Values from experiment

## URh2Si2 (collinear, moments along c)
Lab-measured results
magnetic order: antiferromagnetic

## CeRhSi3 (BaNiSn3 type)
Lab-measured results
magnetic order: antiferromagnetic

## NpAs (Fm-3m, NaCl type, type I (+,-) structure below 142 K)
Lab-measured results
magnetic order: antiferromagnetic

## CaMnO3 (Pnma, orthorhombic)
Lab-measured results
magnetic order: antiferromagnetic

## UB2C (polycrystal, β, rhombohedral)
Lab-measured results
magnetic order: ferromagnetic

## La0.5Ca0.5MnO3 (CE-type magnetic structure)
Lab-measured results
magnetic order: antiferromagnetic

## Fe3Al2Si3O12 (almandine, possibly canted)
Lab-measured results
magnetic order: antiferromagnetic

## Zn0.98Mn0.02O (P63mc, polycrystal, wurtzite, sintered at 500 C; no ferromagnetism if processed above 700 C, 300 K)
Lab-measured results
magnetic order: ferromagnetic

## Rh2FeSn (tetragonally distorted Heusler)
Lab-measured results
magnetic order: ferromagnetic

## NiO (bulk, below 523 K)
Lab-measured results
magnetic order: antiferromagnetic

## Tb3Fe5O12 (film, garnet)
Lab-measured results
magnetic order: ferrimagnetic

## Pr2Ba4Cu7O14.5 (powder, planar Cu spins, 1.7 K)
Lab-measured results
magnetic order: antiferromagnetic